formula, source, Poisson's ratio
As2S3 (amorphous), experimental, 0.295
"U (Cmcm, polycrystal, α)", experimental, 0.192
"Si (film, polycrystalline film (polysilicon))", experimental, 0.23
Ho (hexagonal close-packed), experimental, 0.255